Values from experiment

CdS (α, 298 K) by measurement -> electron mobility 210 cm²/(V s)
CdS0.64Te0.36 (film, 8.5e+16 carriers per cm³, n-type, co-sputtered film, Hall) by measurement -> electron mobility 1.09 cm²/(V s)
HgTe (annealed in Hg atmosphere at 250 C, 77 K) by measurement -> electron mobility 77000 cm²/(V s)
Si (intrinsic, 298 K) by measurement -> electron mobility 1700 cm²/(V s)
CoSbS (3.8e+18 carriers per cm³, 2 at% Bi added, n-type, 298 K) by measurement -> electron mobility 11 cm²/(V s)
BaSnO3 (Pm-3m, cubic perovskite, La-doped, Hall, 298 K) by measurement -> electron mobility 320 cm²/(V s)
GaN (P63mc, wurtzite, n-type, approximate maximum, Hall, 150 K) by measurement -> electron mobility 800 cm²/(V s)
ZnO (film, 2.6e+18 carriers per cm³, n-type, PLD film on sapphire, deposited at 750 C, in the basal plane, Hall, 300 K) by measurement -> electron mobility 28.8 cm²/(V s)
Ga0.47In0.53As (undoped) by measurement -> electron mobility 13800 cm²/(V s)
Si (bulk silicon, ideal value) by measurement -> electron mobility 1400 cm²/(V s)
SiC (P63mc, film, 3.6e+14 carriers per cm³, 6H, undoped n-type epilayer, MBE-grown, Hall, 298 K) by measurement -> electron mobility 434 cm²/(V s)
ZnS (sphalerite, 298 K) by measurement -> electron mobility 180 cm²/(V s)